Measured properties

## C1.35Si0.1Y0.9 (I-43d, D5c)
Experimental results
superconducting temperature: 11.3 K

## LaRu2 (Laves)
Experimental results
superconducting temperature: 4.4 K

## ErRh4B4 (P42/nmc, CeCo4B4 type, primitive tetragonal)
Experimental results
superconducting temperature: 8.55 K

## Hg0.8V0.2Ba2CuO4.3
Experimental results
superconducting temperature: 89 K

## GdBa2Cu3O7 (orthorhombic, nominal oxygen content 7-δ, transition width 1 K)
Experimental results
superconducting temperature: 92 K

## FeTe0.53Se0.47
Experimental results
superconducting temperature: 13.9 K

## NbN (film, 5 nm thick film, mean-field Tc from fluctuation fit)
Experimental results
superconducting temperature: 10.6 K

## NbN
Experimental results
superconducting temperature: 18 K

## Ir0.91Se2 (Pa-3, pyrite, approximate, synthesized under high pressure)
Experimental results
superconducting temperature: 6.4 K

## Cr3Os
Experimental results
superconducting temperature: 4.68 K

## Th3Al2
Experimental results
superconducting temperature: 2.6 K

## Mo3(Se0.4S0.6)4 (Mo3Se4 type, upper end of transition width, zero pressure)
Experimental results
superconducting temperature: 1.27 K

## KTl1.5C8
Experimental results
superconducting temperature: 1.31 K

## Tl2Ba2CuO6 (Cmce, polycrystal, 2201, zero resistance, oxygen-variable, furnace cooled in air, then Ar annealed at 450 C)
Experimental results
superconducting temperature: 48 K

## WP (Pnma, B31)
Experimental results
superconducting temperature: 1.01 K

## Tl2Ba2CuO6 (ceramic, 2021)
Experimental results
superconducting temperature: 80 K

## TlErSrCaCuO6
Experimental results
superconducting temperature: 40 K

## Tc6Zr (A12)
Experimental results
superconducting temperature: 9.7 K

## Bi2Sr2CaCu2O8 (2212, zero resistance; measured cations Bi:Sr:Ca:Cu 33:30:15:29, oxygen content not determined)
Experimental results
superconducting temperature: 84 K

## Ba2YCu3O6.6 (approximate, composition near O6.6)
Experimental results
superconducting temperature: 60 K

## Sn (ambient pressure)
Experimental results
superconducting temperature: 3.73 K

## Pd5As2
Experimental results
superconducting temperature: 0.46 K

## Nb (film, thin film)
Experimental results
superconducting temperature: 10.1 K

## HgBa2CuO4.08 (optimally doped)
Experimental results
superconducting temperature: 98 K

## AlMo6Pd
Experimental results
superconducting temperature: 2.1 K

## YBa2Cu3O7 (oxygen content 7-delta)
Experimental results
superconducting temperature: 89 K

## (Tl0.5Pb0.5)Sr2Ca2Cu3O9 (Tl-1223)
Experimental results
superconducting temperature: 122 K

## PdTe1.02
Experimental results
superconducting temperature: 2.56 K

## (V0.98La0.02)3Si (Pm-3n, Cr3Si type)
Experimental results
superconducting temperature: 15.92 K

## C9.4K (HOPG-based intercalation compound)
Experimental results
superconducting temperature: 0.147 K

## Ti0.85Tc0.15 (Im-3m, polycrystal, bcc, as-cast)
Experimental results
superconducting temperature: 1.74 K

## Ta
Experimental results
superconducting temperature: 4.33 K